composition & method & heat of fusion [kJ/mol] \\
\hline
Al2O3 & experiment & 108.8 \\